Experiments find that Al6Si2O13 (mullite, 0% porosity, 1073 K) has a thermal conductivity of 3.97 W/(m K).